formula, source, birefringence
"AgSbS2 (at 589 nm, miargyrite)", experimental, 0.45
"Zn2SiO4 (at 589 nm, willemite)", experimental, 0.03
KH2PO4 (I-42d), experimental, 0.0339
CdSe (at 2600 nm), experimental, 0.0195
"Be2(OH)BO3 (at 589 nm, hambergite, natural mineral)", experimental, 0.072
"Mg(NH4)(PO4)(H2O)6 (at 589 nm, struvite)", experimental, 0.009
"Fe2O3 (R-3c, at 589 nm, hematite)", experimental, 0.28
"Cu2Cl(OH)3 (at 589 nm, atacamite)", experimental, 0.05
"AgGaGe5Se12 (Fdd2, at 1064.2 nm, na-nc, biaxial)", experimental, 0.149
"CaSO4 (at 589 nm, anhydrite)", experimental, 0.04
"S (at 589 nm, native sulphur)", experimental, 0.29
"CaSO4 (anhydrite, average value for the natural mineral)", experimental, 0.044